{"formula": "TiN (film, cubic, epitaxial (001) film on MgO)", "source": "measured", "elastic constant C11 [GPa]": 625}
{"formula": "TeO2", "source": "measured", "elastic constant C11 [GPa]": 56}
{"formula": "Nb3Sn (24.5 at.% Sn, 35 K)", "source": "measured", "elastic constant C11 [GPa]": 167.9}
{"formula": "NaCl (Fm-3m, halite)", "source": "measured", "elastic constant C11 [GPa]": 49.5}
{"formula": "KCl0.55Br0.45 (308 K)", "source": "measured", "elastic constant C11 [GPa]": 36.6}
{"formula": "Ti0.9302Cr0.0698 (Im-3m, bcc, 300 K)", "source": "measured", "elastic constant C11 [GPa]": 125}
{"formula": "MgO (periclase, 293 K)", "source": "measured", "elastic constant C11 [GPa]": 299.8}
{"formula": "TlBr0.5I0.5 (293 K)", "source": "measured", "elastic constant C11 [GPa]": 34.1}